Experimental results

When ZnGa2Te4 (low-temperature tetragonal, annealed at 320 C for 300 h) is measured, the unit cell is a = 5.937 Å, c = 11.87 Å.